Reported measurements

Measurements on Mo0.9Re0.1S2 (4f7/2, Re-Re dimer, for Re) yield a core-level binding energy of 41.4 eV.

Measurements on Lu (5s1/2, for Lu) yield a core-level binding energy of 57 eV.